Experiments find that Al2Si2O5(OH)4 (at 589 nm, kaolinite, average of narrow range, middle principal value) has a refractive index of 1.564.

Experiments find that Al2O3 (at 589 nm, corundum, mean over directions) has a refractive index of 1.76.

Experiments find that KMg3AlSi3O10(OH)2 (at 589 nm, phlogopite, least principal value) has a refractive index of 1.562.

Experiment gives Sb (film, at 1000 nm) a refractive index of 3.4.

Experiment gives InP (at 632.8 nm) a refractive index of 3.52.

Experiment gives MgFe4(SO4)6(OH)2(H2O)20 (P-1, at 589 nm, magnesiocopiapite, least principal value) a refractive index of 1.507.

Experiment gives Ca2Al2SiO7 (P-421m, at 589 nm, gehlenite, along c) a refractive index of 1.659.

Experiments find that Na2Ca2(Al2Si3O10)3(H2O)8 (at 589 nm, mesolite, approximate, greatest principal value) has a refractive index of 1.505.

Experiments find that LiNbO3 (R3c, at 4000 nm, 0.5 wt% MgO added, in the basal plane, 353 K) has a refractive index of 2.1193.

Experiments find that K2Mg2(SO4)3 (at 589 nm, langbeinite) has a refractive index of 1.536.

Experiment gives SiO2 (amorphous, synthetic quartz glass) a refractive index of 1.47.

Experiments find that GaAs (at 790 nm, at photon energy 1.57 eV) has a refractive index of 3.69.

Experiment gives NH4IO3 (Pna21, at 589 nm, orthorhombic) a refractive index of 1.785.

Experiment gives ZnO (at 1000 nm, uniaxial crystal, in the basal plane) a refractive index of 1.944.

Experiment gives KCl (Fm-3m, at 589 nm, sylvite, relative to air, 293 K) a refractive index of 1.4903.

Experiments find that Ca3Al2SO4F8(OH)2(H2O)2 (creedite, least principal value) has a refractive index of 1.461.